Experimental results

BN (F-43m, cubic, rounded value) by measurement -> Vickers hardness 5000 kgf/mm²
NbC by measurement -> Vickers hardness 2470 kgf/mm²
Pb4FeSb6S14 (jamesonite, granular allotriomorphic sections) by measurement -> Vickers hardness 99 kgf/mm²
Pt (soft state, 99.9% purity) by measurement -> Vickers hardness 40 kgf/mm²
Co (99.9% Co, 573 K) by measurement -> Vickers hardness 141 kgf/mm²
C (diamond, synthetic diamond, stated as reaching this value) by measurement -> Vickers hardness 10000 kgf/mm²
Al2Cu (body-centred tetragonal, HV0.01 load) by measurement -> Vickers hardness 632 kgf/mm²
Co78B12Si10 (amorphous, metallic glass) by measurement -> Vickers hardness 960 kgf/mm²